Experimental results

- Mo (mostly from low-temperature calorimetry): Debye temperature (measured) 450 K
- Zr (P63/mmc, hcp): Debye temperature (measured) 310 K
- MoS2 (determined at T near half the Debye temperature, calorimetric): Debye temperature (measured) 290 K
- Li (for T near half the Debye temperature, calorimetric): Debye temperature (measured) 420 K
- Gd (low-temperature limit): Debye temperature (measured) 182 K
- Fe2(MoO4)3: Debye temperature (measured) 250 K
- BaIrO3 (3C, low-temperature specific heat, calorimetric): Debye temperature (measured) 335 K
- Er (elastic, 298 K): Debye temperature (measured) 190 K
- Fe (elastic): Debye temperature (measured) 477 K
- KCl (from heat capacity at T via T^3 law, calorimetric, 3 K): Debye temperature (measured) 227 K
- Ba8Pd3.8Ge42.2 (calorimetric): Debye temperature (measured) 268 K
- Ge (from liquid-helium-range heat capacity, calorimetric): Debye temperature (measured) 370 K
- Be (low-temperature value): Debye temperature (measured) 1440 K
- InSb (low-temperature limit, near 0 K, calorimetric): Debye temperature (measured) 200 K
- Re: Debye temperature (measured) 415 K
- Al (elastic): Debye temperature (measured) 402 K